- RbInAs2O7 (triclinic): unit cell (measured) a = 7.845 Å, b = 8.678 Å, c = 10.492 Å
- SCl3SbCl6: unit cell (measured) a = 12.385 Å, b = 7.774 Å, c = 13.959 Å